Ge | experimental | vacancy formation energy 2.01 eV
Ti (Im-3m, β (bcc)) | experimental | vacancy formation energy 1.55 eV
Fe76.3Al23.7 (effective formation enthalpy) | experimental | vacancy formation energy 1.18 eV
Mg (assignment to single vacancy uncertain) | experimental | vacancy formation energy 0.89 eV
Ne (solid) | experimental | vacancy formation energy 0.0207 eV
Ni75.2Al24.8 (effective formation enthalpy, vacancies mainly on Ni sublattice, for Ni) | experimental | vacancy formation energy 1.81 eV
Na | experimental | vacancy formation energy 0.36 eV
CoSi2 (Fm-3m, C1 type, vacancy formation enthalpy) | experimental | vacancy formation energy 1.1 eV
Zn | experimental | vacancy formation energy 0.53 eV
Ge (from quenched-in thermal acceptors) | experimental | vacancy formation energy 2.01 eV
Al (fcc, for Al) | experimental | vacancy formation energy 0.66 eV
GaAs (neutral vacancy, effective formation enthalpy (depends on As vapour pressure), for Ga) | experimental | vacancy formation energy 3.26 eV
Xe (solid) | experimental | vacancy formation energy 0.1075 eV
Cd (hcp) | experimental | vacancy formation energy 0.44 eV
Ni (for Ni) | experimental | vacancy formation energy 1.6 eV
Cu (monovacancy, for Cu) | experimental | vacancy formation energy 1.28 eV
NiTi (polycrystal, austenite, missing element (Ni or Ti) not identified; annealed commercial sheet) | experimental | vacancy formation energy 0.77 eV
Cr (Im-3m, bcc) | experimental | vacancy formation energy 2.1 eV
ZrO2 (doubly ionised vacancy, oxygen released as 1/2 O2 gas, for O) | experimental | vacancy formation energy 8.7 eV
Ag0.76Zn0.24 (α) | experimental | vacancy formation energy 0.88 eV
Ni (fcc, monovacancy) | experimental | vacancy formation energy 1.6 eV
SiC (P63mc, 4H, approximate, Arrhenius slope of equilibrium vacancy concentration, for C) | experimental | vacancy formation energy 5.8 eV
Mo | experimental | vacancy formation energy 3 eV
Pd (monovacancy enthalpy) | experimental | vacancy formation energy 1.85 eV